| composition | Young's modulus [GPa], experimental |
|---|---|
| Si3N4 (ceramic, sintered with Y2O3 sintering aid, 298 K) | 275 |